Experimental results

NaBr (Fm-3m, NaCl structure, from conductivity times T, 763 to 873 K) was studied experimentally, and its activation energy of ionic conduction equals 1.7 eV. As measured, RbCl (from fit of sigma, not sigma T, 823 to 990 K) is found to have an activation energy of ionic conduction of 2.1 eV. As measured, Al2O3 (extrinsic, Y-doped, mobility enthalpy, Al vacancies assumed carriers, for Al) is found to have an activation energy of ionic conduction of 3.5 eV. As measured, La0.63Li0.10TiO3 (low temperature region, non-Arrhenius conductor, for Li) is found to have an activation energy of ionic conduction of 0.36 eV. As measured, CeO2 (Fm-3m, fluorite, extrinsic, doped with 0.05-0.50% Y2O3, approximate, for O) is found to have an activation energy of ionic conduction of 0.9 eV. As measured, Li0.18La0.61TiO3 (ceramic, orthorhombic perovskite, dc, high-temperature end of curved Arrhenius plot (125-330 K), for Li) is found to have an activation energy of ionic conduction of 0.26 eV. As measured, Li7P3S11 (crystalline, synthesised in acetonitrile, annealed at 260 C in argon, for Li) is found to have an activation energy of ionic conduction of 0.37 eV. Ce0.9Gd0.05Y0.05O1.95 (Fm-3m, fluorite, for O) was studied experimentally, and its activation energy of ionic conduction equals 0.92 eV. La0.61Li0.18TiO3 (high temperature region, non-Arrhenius conductor, for Li) was studied experimentally, and its activation energy of ionic conduction equals 0.17 eV. As measured, Ce0.8Yb0.2O1.9 (protonic conduction in H2O/H2 atmosphere, for H, 1500 to 1800 K) is found to have an activation energy of ionic conduction of 0.92 eV. As measured, Ba3In2ZrO8 (brownmillerite, for O) is found to have an activation energy of ionic conduction of 0.6 eV. As measured, PbCl2 is found to have an activation energy of ionic conduction of 0.48 eV. Na0.25Li0.75Zr2(PO4)3 (ceramic, NASICON, bulk (grain) contribution, mixed Na/Li conductor, 470 to 600 K) was studied experimentally, and its activation energy of ionic conduction equals 0.36 eV. As measured, Sr8Nd2(PO4)4(SiO4)2F2 (ceramic, apatite, total conductivity, from ln(sigma T), porous sintered pellet, for F, 673 to 1073 K) is found to have an activation energy of ionic conduction of 0.91 eV. As measured, TlCl (473 to 623 K) is found to have an activation energy of ionic conduction of 0.75 eV. As measured, LiCl (polycrystal, 673 to 823 K) is found to have an activation energy of ionic conduction of 1.4 eV. As measured, La0.4Pr0.4Sr0.2Ga0.8Mg0.2O2.8 (ceramic, cubic perovskite, from total electrical conductivity, for O) is found to have an activation energy of ionic conduction of 0.91 eV. As measured, NaCl (Fm-3m, NaCl structure, from conductivity times T, 623 to 793 K) is found to have an activation energy of ionic conduction of 0.83 eV. Ag2S (α, for Ag) was studied experimentally, and its activation energy of ionic conduction equals 0.11 eV. As measured, La0.8Sr0.2Ga0.8Mg0.2O3 (ceramic, oxygen-deficient, O3-delta, for O) is found to have an activation energy of ionic conduction of 1.1 eV. As measured, KAg4I5 (polycrystal, for Ag) is found to have an activation energy of ionic conduction of 0.13 eV. As measured, Sr0.8Eu0.2Bi2Ta2O9 (ceramic, intrinsic region, for O, 573 to 973 K) is found to have an activation energy of ionic conduction of 1.7 eV. Zr0.9Sc0.18Yb0.02O2.1 (ceramic, for O) was studied experimentally, and its activation energy of ionic conduction equals 0.54 eV. (ZrO2)0.9(Sc2O3)0.1 (cubic fluorite, for O) was studied experimentally, and its activation energy of ionic conduction equals 0.65 eV. As measured, Li1.3Ti1.7Al0.3(PO4)2.9(VO4)0.1 (grain contribution, 55 h ball-milled material, for Li) is found to have an activation energy of ionic conduction of 0.3 eV. As measured, Ag4Co7(AsO4)6 (for Ag) is found to have an activation energy of ionic conduction of 0.61 eV. BaCe0.8Eu0.2O3 (ceramic, perovskite, bulk (grain interior) proton conduction in humid air, fit to sigma*T, oxygen-deficient O3-delta, for H) was studied experimentally, and its activation energy of ionic conduction equals 0.6 eV. Li3Nd3Te2O12 (garnet, for Li) was studied experimentally, and its activation energy of ionic conduction equals 1.2 eV. As measured, (ZrO2)0.97(Y2O3)0.03 (ceramic, bulk (grain interior) contribution, for O) is found to have an activation energy of ionic conduction of 0.83 eV. KI (extrinsic, low-temperature range, 493 to 673 K) was studied experimentally, and its activation energy of ionic conduction equals 0.85 eV. LiIO3 (α (hexagonal), around room temperature, disordered phase, for Li, along c) was studied experimentally, and its activation energy of ionic conduction equals 0.26 eV. As measured, CsBr (Pm-3m, CsCl structure, 748 to 863 K) is found to have an activation energy of ionic conduction of 1.4 eV.